Experimental results

Bi0.75Ba0.25Fe0.75Ti0.25O3 (ceramic, solid-state reaction) | lab-measured | piezoelectric coefficient d33 225 pC/N
BaTiO3 (tetragonal, single-domain, [001]c oriented) | lab-measured | piezoelectric coefficient d33 90 pC/N
(Pb0.855Nd0.11)(Ti0.94Mn0.02In0.04)O3 (ceramic, perovskite, poled, 298 K) | lab-measured | piezoelectric coefficient d33 57.9 pC/N
BaTiO3 (ceramic, commercial cobalt-doped, poled, typical datasheet value) | lab-measured | piezoelectric coefficient d33 127 pC/N
K0.47Na0.47Li0.06NbO3 (ceramic, sintered 1080 C 2 h) | lab-measured | piezoelectric coefficient d33 215 pC/N
Ca2Bi4Ti5O18 (ceramic) | lab-measured | piezoelectric coefficient d33 8.83 pC/N
Ba0.95Ca0.05Ti0.90Sn0.10O3 (ceramic, approximate value, poled, rhombohedral-pseudocubic-orthorhombic phase coexistence, sintered at 1480 C) | lab-measured | piezoelectric coefficient d33 630 pC/N
PbNb2O6 (ceramic, poled) | lab-measured | piezoelectric coefficient d33 80 pC/N